Measured properties

formula	linear thermal expansion coefficient (experimental) [10⁻⁶/K]
Se (amorphous, melted and cast, 273 K)	43.9
Al2O3 (along c, 300 K)	6.8
Au (273 to 373 K)	14.8
Nb	8.16
PrB6 (true coefficient, from linear fit in T over 273-973 K, 973 K)	8.31
CdTe (F-43m, zincblende, 27 K)	-3
La0.8Sr0.2CoO3 (373 to 1273 K)	19.7
Mg (polycrystal, recommended, averaged from single-crystal data, 293 K)	24.8
GaAs (1000 K)	7.19
YAlO3 (laser crystal, Nd-doped, along a)	4.2
Ga	19.2
Be (in the basal plane)	14
Ga2O3 (β, above room temperature, relative to room temperature, along [010])	3.37
SiO2 (amorphous, type III silica glass, 273 to 573 K)	0.572
WC (hexagonal)	6.9
Bi4Ti3O12 (approximate, along b)	11